{"formula": "Si (amorphous, film, Tauc gap, annealed, 298 K)", "source": "experimental", "optical gap [eV]": 1.4}
{"formula": "ZnO (P63mc, film, wurtzite, undoped, diffuse reflectance)", "source": "experimental", "optical gap [eV]": 3.22}
{"formula": "AgGaGe2Se6 (photon energy at absorption coefficient 300 cm-1, optical absorption edge, 100 K)", "source": "experimental", "optical gap [eV]": 2.32}
{"formula": "InN (P63mc, film, 6e+18 carriers per cm³, wurtzite, n-type, absorption edge at Fermi wave vector, includes Burstein-Moss shift, spectroscopic ellipsometry, along c)", "source": "experimental", "optical gap [eV]": 0.81}
{"formula": "Rb3Sb2Br9 (trigonal)", "source": "experimental", "optical gap [eV]": 2.48}
{"formula": "CaSnO3 (perovskite)", "source": "experimental", "optical gap [eV]": 4.44}
{"formula": "Zn0.91Co0.09O (P63mc, film, wurtzite, direct, transmittance spectrum fit)", "source": "experimental", "optical gap [eV]": 3.08}
{"formula": "TiO2 (I41/amd, film, anatase, sol-gel, calcined 550 C for 3 h, diffuse reflectance)", "source": "experimental", "optical gap [eV]": 3.4}